Experimental results

[lab-measured] W2C (hexagonal, 298 to 2273 K): linear thermal expansion coefficient = 4.7 10⁻⁶/K
[lab-measured] SiC (ceramic, β, pressureless-sintered dense commercial ceramic, 298 to 1473 K): linear thermal expansion coefficient = 4.6 10⁻⁶/K
[lab-measured] ZrW2O8 (α (cubic), 20 to 430 K): linear thermal expansion coefficient = -8.7 10⁻⁶/K
[lab-measured] ZrC (293 to 1373 K): linear thermal expansion coefficient = 6.73 10⁻⁶/K
[lab-measured] Yb2O3 (approximate, one value for several rare-earth oxides, 298 to 933 K): linear thermal expansion coefficient = 8.1 10⁻⁶/K
[lab-measured] GaSb (F-43m, zincblende, 293 K): linear thermal expansion coefficient = 6.3 10⁻⁶/K
[lab-measured] La0.3Sr0.7CoO3 (perovskite): linear thermal expansion coefficient = 26 10⁻⁶/K
[lab-measured] AlN: linear thermal expansion coefficient = 5.63 10⁻⁶/K
[lab-measured] Ce2O3 (hexagonal, mean): linear thermal expansion coefficient = 12.1 10⁻⁶/K
[lab-measured] Na5SmSi4O12 (along a, 293 to 801 K): linear thermal expansion coefficient = 6.93 10⁻⁶/K
[lab-measured] Y3Ga5O12 (Ia-3d, garnet, approximate literature average): linear thermal expansion coefficient = 4.5 10⁻⁶/K
[lab-measured] MgO (ceramic, commercial material, 293 K): linear thermal expansion coefficient = 9 10⁻⁶/K
[lab-measured] Ti (α, hcp, 273 to 373 K): linear thermal expansion coefficient = 8.2 10⁻⁶/K
[lab-measured] ZrW2O8 (P213, α): linear thermal expansion coefficient = -8.7 10⁻⁶/K
[lab-measured] Nd2O3 (373 to 1273 K): linear thermal expansion coefficient = 11.8 10⁻⁶/K
[lab-measured] Dy (averaged over directions, 100 K): linear thermal expansion coefficient = 3 10⁻⁶/K
[lab-measured] Al6Si2O13 (mullite, mean, within about 25-1000 C): linear thermal expansion coefficient = 5 10⁻⁶/K
[lab-measured] Si (Fd-3m, diamond structure, approximate, nearly constant above this temperature, 1200 K): linear thermal expansion coefficient = 4.4 10⁻⁶/K
[lab-measured] Cu0.935Ni0.065: linear thermal expansion coefficient = 16 10⁻⁶/K
[lab-measured] Nb2N (hexagonal): linear thermal expansion coefficient = 3.26 10⁻⁶/K
[lab-measured] Os (along c, 623 K): linear thermal expansion coefficient = 7.1 10⁻⁶/K
[lab-measured] Pb (293 K): linear thermal expansion coefficient = 28.1 10⁻⁶/K
[lab-measured] Ir: linear thermal expansion coefficient = 6.85 10⁻⁶/K
[lab-measured] CaCO3 (R-3c, calcite, mean up to 100 C, in the basal plane): linear thermal expansion coefficient = -5.2 10⁻⁶/K